Measurements on Mn (β, 298 K) yield a unit cell of a = 6.3 Å.